Measured properties

By experiment, one obtains for HfS1.0Se1.0 a unit cell of a = 3.69 Å, c = 6.06 Å.
Measurements on RbBr yield a unit cell of a = 6.86 Å.
By experiment, one obtains for YbI3 (hexagonal) a unit cell of a = 7.43 Å, c = 20.72 Å.
Measurements on CeO2 (film, heavily strained 10 nm film on sapphire) yield a unit cell of c = 5.41 Å.
Measurements on UAsSe (P4/nmm, ZrSiS type) yield a unit cell of a = 3.96 Å, c = 8.42 Å.
By experiment, one obtains for Mg2Ba (P63/mmc, C14) a unit cell of a = 6.65 Å, c = 10.68 Å.
By experiment, one obtains for CsTaGeS5 (triclinic) a unit cell of a = 7.01 Å, b = 7.2 Å, c = 9.27 Å.
By experiment, one obtains for KCa2Be2AlSi12O30(H2O) (P6/mcc, milarite) a unit cell of a = 10.34 Å, c = 13.76 Å.